Experimental results

YbB6 (cubic, theoretical density) by measurement -> density 5.55 g/cm³
Co2O3 (288 to 298 K) by measurement -> density 5.18 g/cm³
NiAs (niccolite, given as specific gravity) by measurement -> density 7.78 g/cm³
YAl3(BO3)4 by measurement -> density 3.72 g/cm³
TiF3 (hexagonal, 298 K) by measurement -> density 2.98 g/cm³
NaH2PO4(H2O)2 (given as specific gravity) by measurement -> density 1.91 g/cm³
GeS2 (P21/c, high-temperature form) by measurement -> density 2.89 g/cm³
Al2SiO4F2 (topaz) by measurement -> density 3.6 g/cm³
Be(OH)2 (P21, clinobehoite, calculated from X-ray cell) by measurement -> density 1.92 g/cm³
BaCrO4 (hashemite) by measurement -> density 4.5 g/cm³
Ag7.3Al7.2Si28.8O72(H2O)18 (C2/m, heulandite) by measurement -> density 2.53 g/cm³
NH4ClO4 (solid, theoretical maximum density) by measurement -> density 1.95 g/cm³